{"formula": "KI (at 1014 nm, 293 K)", "source": "measured", "refractive index": 1.6396}